Values from experiment

Experiment gives K2La(NO3)5(H2O)2 (at 647.6 nm, middle principal value) a refractive index of 1.5387. Experiments find that MgSO4(H2O) (at 589 nm, kieserite, middle principal value) has a refractive index of 1.533. Experiment gives NaBeSi3O7(OH) (at 589 nm, eudidymite, least principal value) a refractive index of 1.545. Experiment gives Na2B4O5(OH)4(H2O)8 (at 589 nm, borax) a refractive index of 1.46. Experiments find that CdTe (at 1300 nm) has a refractive index of 2.82. Experiments find that CeO2 (film) has a refractive index of 2.3. Experiments find that Na (film, at 578 nm, vacuum deposited) has a refractive index of 0.027. Experiments find that Nd0.1Y0.9Al3(BO3)4 (at 656.3 nm, along c) has a refractive index of 1.6987. Experiments find that NaAl3(PO4)2(OH)4 (at 589 nm, brazilianite, least principal value) has a refractive index of 1.602. Experiment gives KH2PO4 (at 589 nm, least principal value) a refractive index of 1.4681. Experiment gives Be(NH2SO3)2 (at 589 nm, middle principal value) a refractive index of 1.563. Experiments find that RbBr (at 589 nm, cubic, 298 K) has a refractive index of 1.553. Experiment gives Pr(NO3)3 (at 589 nm) a refractive index of 1.59. Experiment gives Rb2Mg(SO4)2(H2O)6 (at 589 nm, monoclinic Tutton's salt, middle principal value) a refractive index of 1.4689. Experiments find that KF (at 589 nm, 298 K) has a refractive index of 1.361. Experiments find that CsBr (at 10000 nm) has a refractive index of 1.66. Experiments find that AlO(OH) (at 589 nm, boehmite, average for natural mineral, middle principal value) has a refractive index of 1.655. Experiment gives Na2Mg(B6O8(OH)4)2(H2O)4 (P21/c, at 589 nm, aristarainite, middle principal value) a refractive index of 1.498. Experiment gives Na2Ca2(CO3)3 (at 589 nm, shortite, least principal value) a refractive index of 1.531. Experiments find that Al2Be3Si6O18 (at 589 nm, beryl, heliodor) has a refractive index of 1.57. Experiment gives CuGaS2 (I-42d, at 550 nm, along c) a refractive index of 2.7813. Experiments find that InSb (mean over infrared transmission region) has a refractive index of 4. Experiment gives GaAs (at 1250 nm, cubic (-43m)) a refractive index of 3.42. Experiment gives ZnGeAs2 (at 11500 nm, along c, 300 K) a refractive index of 3.5871. Experiments find that Mn(OH)2 (P-3m1, pyrochroite, red light, along c) has a refractive index of 1.681. Experiments find that Cs2Ce2(SO4)5(H2O)2 (P21/c, monoclinic, greatest principal value) has a refractive index of 1.79. Experiment gives (NH4)2SO4 (at 589 nm, orthorhombic, middle principal value, 298 K) a refractive index of 1.523. Experiments find that Ce2S3 (polycrystal, between 1 and 13 um, little dispersion) has a refractive index of 2.5. Experiment gives TiO2 (P42/mnm, powder, rutile, mean index of pigment) a refractive index of 2.76. Experiments find that NaAlSi2O6(H2O) (at 589 nm, analcite, single value) has a refractive index of 1.49. Experiment gives Al2O3 (sapphire, 0.1 at.% Ti-doped, along c, 298 K) a refractive index of 1.755. Experiments find that SiO2 (at 1256 nm, quartz, along c, 291 K) has a refractive index of 1.5402.